Reported measurements

Experiments find that Pb(Mg0.3333Nb0.6667)0.67Ti0.33O3 (clamped (constant strain), small signal, poled, along c) has a static permittivity of 679.

Experiment gives Li0.5Nd0.5TiO3 (ceramic, microwave frequency) a static permittivity of 75.

Experiments find that S (orthorhombic, static (infinite wavelength), along a) has a static permittivity of 3.6.

Experiments find that Pb(Zr0.525Ti0.472Fe0.003)O3 (ceramic, poled, eps33 at constant stress) has a static permittivity of 820.

Experiment gives Ta2O5 (film, electrolytic capacitor dielectric) a static permittivity of 28.

Experiment gives GeSe (along b, 298 K) a static permittivity of 30.

Experiment gives BeO (ceramic, at 1 MHz, typical substrate value) a static permittivity of 6.5.

Experiments find that KH2PO4 (at 10 MHz, along c, 298 K) has a static permittivity of 20.

Experiments find that Li2B4O7 (clamped (constant strain), along c) has a static permittivity of 8.2.

Experiments find that BaTa2O6 (film, sputtered) has a static permittivity of 22.

Experiment gives Al2O3 (R-3c, sapphire, along c, 298 K) a static permittivity of 12.

Experiments find that NH4H2AsO4 (KH2PO4 type, unclamped (constant stress), along c) has a static permittivity of 14.